{"formula": "Zr (hcp)", "source": "lab-measured", "density [g/cm³]": 6.505}
{"formula": "Mg1.4Fe0.6SiS4 (orthorhombic, calculated from lattice parameters)", "source": "lab-measured", "density [g/cm³]": 2.715}
{"formula": "K2PtCl4 (P4/mmm)", "source": "lab-measured", "density [g/cm³]": 3.305}
{"formula": "Ge (Fd-3m, diamond)", "source": "lab-measured", "density [g/cm³]": 5.3263}
{"formula": "AgNO2 (293 K)", "source": "lab-measured", "density [g/cm³]": 4.45}
{"formula": "Cs3LuI6 (Ce-doped)", "source": "lab-measured", "density [g/cm³]": 4.8}
{"formula": "(NH4)7Mn4(H2O)(B2P4O15(OH)2)2(H2PO4)(HPO4) (orthorhombic, calculated from X-ray cell)", "source": "lab-measured", "density [g/cm³]": 2.27}
{"formula": "Cu2S (P21/c, chalcocite, X-ray density)", "source": "lab-measured", "density [g/cm³]": 5.789}
{"formula": "Co2F6(H2O)7 (298 K)", "source": "lab-measured", "density [g/cm³]": 2.314}
{"formula": "ZnSeO3 (α)", "source": "lab-measured", "density [g/cm³]": 3.94}
{"formula": "Ca5(SiO4)2(SO4) (ternesite, calculated from lattice parameters)", "source": "lab-measured", "density [g/cm³]": 2.97}
{"formula": "NH4HCO3 (298 K)", "source": "lab-measured", "density [g/cm³]": 1.586}
{"formula": "KBrO3 (R3m)", "source": "lab-measured", "density [g/cm³]": 3.27}
{"formula": "CoF3 (hexagonal)", "source": "lab-measured", "density [g/cm³]": 3.88}
{"formula": "NaAlSi3O8 (albite)", "source": "lab-measured", "density [g/cm³]": 2.6}
{"formula": "ZnPb(SCN)4 (orthorhombic, calculated from X-ray cell)", "source": "lab-measured", "density [g/cm³]": 2.95}
{"formula": "CuUO2(OH)4 (vandenbrandeite)", "source": "lab-measured", "density [g/cm³]": 4.96}
{"formula": "Ag0.93Cu1.07S (I, cubic, 469 K)", "source": "lab-measured", "density [g/cm³]": 6.282}
{"formula": "BeAl2O4 (orthorhombic, theoretical density)", "source": "lab-measured", "density [g/cm³]": 3.76}
{"formula": "CaF2 (Fm-3m, fluorite, natural, 293 K)", "source": "lab-measured", "density [g/cm³]": 3.18}
{"formula": "NiAs (nickeline, specific gravity)", "source": "lab-measured", "density [g/cm³]": 7.78}
{"formula": "K (295 K)", "source": "lab-measured", "density [g/cm³]": 0.851}
{"formula": "Cu2Se (P2221, orthorhombic, phase coexisting with AgCuSe in Ag0.4Cu1.6Se crystal, 473 K)", "source": "lab-measured", "density [g/cm³]": 6.832}
{"formula": "Cu13La5Se14 (orthorhombic, Cu13La5Se14 type)", "source": "lab-measured", "density [g/cm³]": 6.55}